The band-gap energy is 3.0 eV for K4GeP4S12, 0 eV for Mo8P5, 2.2 eV for CdSiP2 and 1.6 eV for NiPS3.